arsenic(II) sulfide (As4S4)
Forbidden gap: 2.5 eV

indium monoarsenide
Forbidden gap: 0.36 eV